Reported measurements

Experiments find that K2Mg2(SO4)3 (at 589 nm, only one index listed) has a refractive index of 1.5347.
Experiment gives SiO2 (amorphous, at 185.2 nm, fused silica, relative to air, 291 K) a refractive index of 1.5743.
Experiment gives CoF2 (at 589 nm, in the basal plane) a refractive index of 1.52.
Experiment gives Ni3(AsO4)2(H2O)8 (at 589 nm, annabergite, greatest principal value) a refractive index of 1.687.